Values from experiment

| composition | refractive index, measured |
|---|---|
| CaF2 (Fm-3m, fluorite, visible light) | 1.434 |
| FeSO4(H2O) (at 589 nm, szomolnokite, least principal value) | 1.591 |